Au (printed as specific gravity) by measurement -> density 19.29 g/cm³
MnSn(BO3)2 (tusionite) by measurement -> density 4.81 g/cm³
CoSO3(H2O)2.5 (tetragonal, 298 K) by measurement -> density 2.65 g/cm³
Sb2Te3 (298 K) by measurement -> density 6.44 g/cm³
Ca4Mg(HAsO4)2(AsO4)2(H2O)11 (P-1, picropharmacolite) by measurement -> density 2.62 g/cm³
CdSe (F-43m, zinc blende) by measurement -> density 5.66 g/cm³
Al3Mg2 (Fd-3m, β) by measurement -> density 2.2 g/cm³
NaNO3 (soda niter) by measurement -> density 2.29 g/cm³
Gd2S3 (γ) by measurement -> density 6.15 g/cm³
Pb2Bi2S5 (Pnma, cosalite, calculated from X-ray cell) by measurement -> density 7.12 g/cm³
FeSO4(H2O)7 (copperas, monoclinic, 287.95 K) by measurement -> density 1.899 g/cm³
Am (300 K) by measurement -> density 13.6 g/cm³
BaFe3(AsO4)2(OH)5(H2O) (dussertite) by measurement -> density 4.09 g/cm³
FeWO4 by measurement -> density 7.51 g/cm³
HgI2 (red, 293 K) by measurement -> density 6.29 g/cm³
BaZnGeSe4 (orthorhombic, from X-ray cell) by measurement -> density 4.897 g/cm³